Laboratory data

Experiment gives Al3(PO4)(SO4)2(OH)2(H2O)14 (rossiantonite, triclinic) a unit cell of a = 10.341 Å.
Experiment gives Tl4SnS3 (P4/ncc) a unit cell of a = 8.305 Å, c = 12.647 Å.
Experiments find that TbCo2B2 (I4/mmm, 298 K) has a unit cell of a = 3.561 Å.
Experiments find that KPbBr3(H2O) has a unit cell of a = 4.414 Å, b = 19.728 Å, c = 8.904 Å.
Experiments find that CsCaLaNb2TiO10 (P4/mmm) has a unit cell of a = 3.869 Å, c = 15.235 Å.
Experiment gives Fe2O3 (P4132, γ (maghemite), partially ordered vacancies) a unit cell of a = 8.35 Å.
Experiments find that Bi2Sr2CuO6 (orthorhombic, unspecified oxygen excess) has a unit cell of a = 5.361 Å, b = 5.37 Å, c = 24.369 Å.
Experiment gives Ni3B7O13I (F-43c, powder, cubic boracite type) a unit cell of a = 12.037 Å.
Experiments find that Cu2Te (α_I (monoclinic), phase stable RT-448 K) has a unit cell of a = 12.8 Å, b = 44.7 Å, c = 12.8 Å.
Experiment gives SiO2 (coesite, B2/b setting, unique axis c, gamma 120 deg) a unit cell of a = 7.17 Å, b = 7.17 Å, c = 12.38 Å.
Experiments find that KAlSi2O6 (leucite, cubic, 898 K) has a unit cell of a = 13.4 Å.
Experiments find that CoSe2 (pyrite) has a unit cell of a = 5.866 Å.
Experiment gives Cs2AgBiBr6 a unit cell of a = 11.271 Å.
Experiment gives Am2O3 (Ia-3, bixbyite) a unit cell of a = 11.03 Å.
Experiments find that AuCu (P4/mmm, AuCu I type, four-atom cell) has a unit cell of a = 3.97 Å, c = 3.67 Å.
Experiment gives Ba8Al16Si30 (Pm-3n, type-I clathrate, sample B, 298 K) a unit cell of a = 10.629 Å.
Experiment gives BaCa4Si15O35(H2O)11 (macdonaldite) a unit cell of a = 14.06 Å, b = 23.52 Å, c = 13.08 Å.
Experiments find that TiO2 (P42/mnm, rutile) has a unit cell of a = 4.599 Å, c = 2.96 Å.
Experiments find that La (α, close-packed hexagonal) has a unit cell of a = 3.77 Å.
Experiment gives InP (F-43m, zinc blende, 300 K) a unit cell of a = 5.868 Å.
Experiments find that NbCl5 (NbCl5 type) has a unit cell of a = 18.3 Å, b = 17.96 Å, c = 5.888 Å.
Experiments find that Ca2SiO4 (lime olivine, olivine type) has a unit cell of a = 5.091 Å, c = 6.782 Å.
Experiment gives Nb6Ni8Be15 (Fm-3m, G phase, Mg6Cu16Si7 type) a unit cell of a = 10.73 Å.
Experiment gives Co4GeNb9 (I4/mcm) a unit cell of a = 13.278 Å, c = 5.042 Å.
Experiments find that Ge7Sb2Te10 (cubic, quenched metastable high-temperature phase) has a unit cell of a = 5.992 Å.
Experiments find that PbTiS3 (monoclinic) has a unit cell of a = 5.82 Å.
Experiment gives SnBi4Se5 (hexagonal) a unit cell of a = 4.223 Å, c = 56.7 Å.
Experiments find that CuI (F-43m, zincblende, 298 K) has a unit cell of a = 6.05 Å.
Experiment gives FeOCl (FeOCl type) a unit cell of c = 7.917 Å.
Experiment gives Mn2O3 (Ia-3, D5_3) a unit cell of a = 9.415 Å.
Experiment gives Ce(CO3)(OH) (P-62c, hydroxylbastnäsite) a unit cell of a = 7.23 Å, c = 9.98 Å.
Experiments find that Bi2Pt (Pa-3, pyrite type) has a unit cell of a = 6.69 Å.